Researchers measured Nb (activation enthalpy of Snoek relaxation, for O) and found that its activation energy of diffusion is 1.15 eV.
Researchers measured PbSe (doped with 0.5 mol% Ag2Se, p-type, for Pb, 673 to 1073 K) and found that its activation energy of diffusion is 0.55 eV.